Values from experiment

composition & method & work of adhesion [J/m²] \\
\hline
BN (F-43m, polycrystal, cubic, liquid metal, high pressure high temperature contact, from solidified droplets, with Co) & experiment & 0.18 \\
BN (F-43m, polycrystal, cubic, liquid metal, high pressure high temperature contact, from solidified droplets, with Au) & experiment & 0.19 \\
SiO2 (amorphous, single-layer graphene on substrate, with C) & experiment & 0.45 \\
Al2O3 (liquid metal, at metal's melting point, with Fe) & experiment & 1.2 \\
ZrO2 (liquid metal, with Ni, 1773 K) & experiment & 0.92 \\
Al2O3 (solid metal, with Cu, 1123 K) & experiment & 0.47 \\
C (graphite, liquid metal, with In, 1073 K) & experiment & 0.1 \\
C (graphite, liquid metal, with Sb) & experiment & 0.08 \\
Al2O3 (R-3c, α, with Al) & experiment & 1.1 \\
SiC (liquid metal, reactive, after 1 s contact, with Ni, 1733 K) & experiment & 2.5 \\
Al2O3 (R-3c, α, solid gamma-Fe, hydrogen atmosphere, high temperature, with Fe) & experiment & 0.8 \\
C (Fd-3m, diamond, liquid metal, with In, 1273 K) & experiment & 0.1 \\
ZrO2 (liquid metal, in Ar + H2, with Fe) & experiment & 1.4 \\
Al2O3 (liquid metal, with Pd, 1873 K) & experiment & 0.73 \\
Al2O3 (sapphire, liquid metal, in vacuum, with Ni, 1773 K) & experiment & 1.2 \\
C (diamond, liquid metal, with Ge, 1373 K) & experiment & 0.32 \\
Al2O3 (liquid metal, with Fe, 1853 K) & experiment & 1.2 \\
ZrB2 (liquid metal, argon, with Fe) & experiment & 1.4 \\
ZrB2 (liquid metal, with Fe) & experiment & 1.4 \\
Al2O3 ((0001) face, liquid metal, with Zr) & experiment & 2.3 \\
SiC (ceramic, liquid metal, SiC hot-pressed with small B4C addition, with Fe, 1873 K) & experiment & 2.3 \\
B4C (liquid metal, with Co, 1773 K) & experiment & 3.1 \\
MgO (liquid metal containing dissolved oxygen, with Cu) & experiment & 0.63 \\
Mo2B5 (liquid metal, in argon, with Co) & experiment & 3.5 \\